Values from experiment

Ba0.75Sr0.25TiO3 | experimental | static permittivity 2000
LiTaO3 (at 100 kHz, along c, 298 K) | experimental | static permittivity 46
LiGaO2 (orthorhombic, clamped, along a) | experimental | static permittivity 7
Pb0.45Ca0.55Fe0.5Nb0.5O3 (ceramic, at microwave frequency) | experimental | static permittivity 93
BaTiO3 (ceramic, tetragonal perovskite, poled, eps33 along poling axis, 298 K) | experimental | static permittivity 1900
SmTi0.5W0.5O4 (I41/a, ceramic, scheelite, at microwave frequency) | experimental | static permittivity 21.5
KCl | experimental | static permittivity 4.9
Pb0.5Ca0.5(Fe0.5Nb0.5)0.99Zr0.01O3 (ceramic, at 3.7 GHz) | experimental | static permittivity 86.3
Al2O3 (amorphous, film, approximate, reactively sputtered film 0.1-0.3 um thick) | experimental | static permittivity 8
ZnO (film, constant stress (free), typical value, along c) | experimental | static permittivity 10
La2O3 (film, 1 nm film on Si, UHV atomic beam deposition) | experimental | static permittivity 20
MgSO4(H2O)7 (orthorhombic, static; macro axis, along b) | experimental | static permittivity 6.05
Ca(Sm0.5Nb0.5)O3 (ceramic, perovskite, microwave frequency) | experimental | static permittivity 25
NH4Br (solid, long-wave electrical value) | experimental | static permittivity 6.98
LiNbO3 (high frequency (radio frequency or higher), in the basal plane) | experimental | static permittivity 43
Ca5Nb4TiO17 (ceramic, microwave frequency) | experimental | static permittivity 44.9
SiO2 (amorphous, fused quartz, at 1 MHz, 298 K) | experimental | static permittivity 3.78
LaScO3 (298 K) | experimental | static permittivity 30
Sm2MgTiO6 (ceramic, at 10 GHz) | experimental | static permittivity 25
Na0.5Bi4.5Ti4O15 (ceramic, bismuth layer-structured, 298 K) | experimental | static permittivity 140
ZnO (ceramic, at 1 MHz) | experimental | static permittivity 8.15
Al2O3 (ruby, ruby (Cr-doped), at audio frequency, along c, 293 K) | experimental | static permittivity 11.28
AlSb | experimental | static permittivity 11.6
PbTiO3 (ceramic, modified with 2.5 mol% La2O3 and 1.0 mol% MnO2, poled ceramic, along poling axis, constant stress, along c) | experimental | static permittivity 170
CsH3(SeO3)2 (component eps33, at 100 kHz, 273 K) | experimental | static permittivity 12
Ba3ZnTa2O9 (ceramic, perovskite, microwave, sintered 1350 C, 120 h) | experimental | static permittivity 29.5
LiNbO3 (trigonal 3m, along c, 298 K) | experimental | static permittivity 28.7
Yb2BaCuO5 (ceramic, microwave frequency) | experimental | static permittivity 7.9
H2O (P63/mmc, ice Ih, 243 K) | experimental | static permittivity 99
Ba3CoNb2O9 (ceramic, microwave frequency) | experimental | static permittivity 32
K0.9Ba0.1Ga1.1Ge2.9O8 (ceramic, microwave frequency) | experimental | static permittivity 4.7
SrCu3Ti4O12 (perovskite type, measurement frequency not stated; may include extrinsic barrier-layer contribution) | experimental | static permittivity 200